Reported measurements

Task: give the experimental result for Cr (at 1550 nm).
Answer: extinction coefficient 4.93

Task: give the experimental result for As40Se60 (amorphous, film, at 632.8 nm, after halogen lamp exposure).
Answer: extinction coefficient 0.054

Task: give the experimental result for InSb (at 206.6 nm).
Answer: extinction coefficient 2.139

Q: What extinction coefficient has been measured for Cr (at 546 nm)?
A: 2.66.

Q: What extinction coefficient has been measured for NiSi (film, at 400 nm, polycrystalline film)?
A: 1.986.

Q: What extinction coefficient has been measured for Ag (at 191.6 nm)?
A: 1.232.

Task: give the experimental result for ZnS (F-43m, at 12.78 nm, cubic).
Answer: extinction coefficient 0.0177

Q: What extinction coefficient has been measured for Cu (at 365 nm, bulk)?
A: 2.071.